[measured] SiO2 (amorphous, fused silica, small strain, 293 K): Young's modulus = 73 GPa